composition & method & melting point [°C] \\
\hline
S (monoclinic β (S8)) & experiment & 119 \\
K2HfCl6 & experiment & 802 \\
CoCl2 & experiment & 727 \\
K2CrO4 & experiment & 976 \\
Cu (Fm-3m, fcc, liquidus, 99.95% Cu with 0.04% O) & experiment & 1083 \\
MoBe12 (approximate) & experiment & 1705 \\
YbCl2 (SrI2 type) & experiment & 702 \\
MgGd (Pm-3m, CsCl type, incongruent, peritectic) & experiment & 867 \\
ClF (solid) & experiment & -156.6 \\
Ce3Te4 (I-43d, Th3P4 type) & experiment & 1645 \\
Na2S(H2O)5 (congruent) & experiment & 97 \\
K2S5 & experiment & 206 \\
Cu2Se (Fm-3m, β, CaF2 type) & experiment & 1148 \\
Pb5(VO4)3Cl & experiment & 990 \\
MgCl2(H2O)6 (incongruent) & experiment & 117 \\
CuInTe2 & experiment & 791 \\